| compound | diffusion prefactor D0 [cm²/s], lab-measured |
|---|---|
| Fe (δ, for Co, 1669 to 1775 K) | 5.5 |
| Nb0.53Ti0.47 (for Nb, 1513 to 2063 K) | 0.08 |
| Sn (I41/amd, β, for Sn, along c, 451 to 495 K) | 8.2 |
| Ti0.88Al0.12 (β, interdiffusion, for Al, 1256 to 1523 K) | 9e-05 |
| Pb0.13Tl0.87 (for Tl, 479 to 594 K) | 1.2 |
| InSb (for Cd, 681 to 773 K) | 0.00013 |
| Cu0.69Zn0.31 (α, for Zn) | 0.73 |
| Ca0.15Zr0.85O1.85 (for O) | 0.062 |
| Si (interstitial diffusion, intrinsic Si, for Fe, 303 to 1473 K) | 0.0013 |
| Be (for Ag, along c, 929 to 1170 K) | 0.43 |
| Nb0.45Ta0.55 (chemical interdiffusion, for Nb, 2273 to 2653 K) | 0.0126 |
| NiO (for Ni, 1013 to 1673 K) | 0.017 |